Reported measurements

formula, source, melting point [°C]
H2S2O7, measured, 35.22
FeCl3, measured, 308
P4S10 (P-1), measured, 286
GeBi4Te7 (congruent), measured, 574